Values from experiment

According to lab measurements, Ag8SiS6 (orthorhombic) has a unit cell of b = 7.428 Å.

According to lab measurements, Fe2P (trigonal) has a unit cell of a = 5.867 Å, c = 3.458 Å.

According to lab measurements, Zn0.5Ni0.5Fe2O4 (Fd-3m, ceramic, spinel) has a unit cell of a = 8.39 Å.

In the laboratory, K2Pd3PtS6 (R-3m, powder, rhombohedral) shows a unit cell of a = 6.96 Å, c = 19.31 Å.

According to lab measurements, Dy(OH)3 (P63/m, hexagonal) has a unit cell of a = 6.25 Å.

In the laboratory, SrBi2O4 (powder) shows a unit cell of a = 19.264 Å, b = 4.344 Å, c = 6.144 Å.

In the laboratory, Li8Pb3 (rhombohedral, hexagonal axes) shows a unit cell of a = 4.757 Å, c = 32.05 Å.

According to lab measurements, Te (film, hexagonal, 60 nm film, no vibration) has a unit cell of a = 4.457 Å, c = 5.908 Å.

According to lab measurements, Na2RbC60 (simple cubic) has a unit cell of a = 14.092 Å.

According to lab measurements, Cu2ZnSnSe4 (I-42m, stannite, 300 K) has a unit cell of a = 5.681 Å, c = 11.34 Å.

In the laboratory, YbPbBi2S5 (orthorhombic) shows a unit cell of a = 19.075 Å, b = 23.704 Å, c = 4.041 Å.

In the laboratory, Mo5O14 (θ, tetragonal, tetragonal sub-cell) shows a unit cell of a = 22.989 Å, c = 3.938 Å.

According to lab measurements, Yb2Ni15B9 (298 K) has a unit cell of b = 11.56 Å.

According to lab measurements, LiCu0.5Mn1.5O4 (spinel) has a unit cell of a = 8.23 Å.

According to lab measurements, HoGeAl (DyGeAl type) has a unit cell of b = 10.4 Å.

According to lab measurements, K2Mn3(OH)2(VO4)2 has a unit cell of a = 15.204 Å, b = 6.159 Å, c = 5.4 Å.

According to lab measurements, CdTiO3 (orthorhombic, Pc21n setting) has a unit cell of a = 5.348 Å, b = 7.615 Å, c = 5.417 Å.

In the laboratory, ZnTm2S4 (olivine type, along a) shows a unit cell of a = 13.301 Å.

In the laboratory, Ni10P3Sn5 (powder, T3, triclinic Ni10P3Sn5 type) shows a unit cell of a = 6.463 Å.

In the laboratory, Mn2.97Co0.03GaC (Pm-3m, ceramic, cubic perovskite) shows a unit cell of a = 3.893 Å.

According to lab measurements, LaRu2 has a unit cell of a = 7.702 Å.

According to lab measurements, InCl (cubic) has a unit cell of a = 12.37 Å.

In the laboratory, K0.92Na0.08AlSi3O8 (high-temperature monoclinic alkali feldspar, heat-treated natural sample) shows a unit cell of a = 8.564 Å, b = 13.03 Å, c = 7.175 Å.

In the laboratory, YCo12B6 (R-3m, SrNi12B6 type, 298 K) shows a unit cell of c = 7.434 Å.